Laboratory data

formula	linear thermal expansion coefficient (measured) [10⁻⁶/K]
Al23O27N5 (Fd-3m, ceramic, spinel (γ-AlON), 298 to 1273 K)	7
Ba2NaNb5O15 (along c, 323 to 473 K)	11.4
U0.80Pu0.20O2 (same for Pu fraction 0.10-0.30, 300 K)	9.76
Ge (273 to 373 K)	5.75
Fe (iron listed with 0.1% C, 293 to 373 K)	11.5
SiC (α (6H))	4.2
TiSi2 (film, 293 to 673 K)	14.5
SrF2 (Fm-3m, 300 K)	19